Experiment gives Ca3Si(SO4)(SO3)(OH)6(H2O)11 (hielscherite, hexagonal) a density of 1.82 g/cm³.
Experiments find that C (graphite, specific gravity 60/60 F, 289 K) has a density of 2.26 g/cm³.
Experiment gives Hg(ReO4)2 a density of 6.95 g/cm³.
Experiment gives Gd (293 K) a density of 7.98 g/cm³.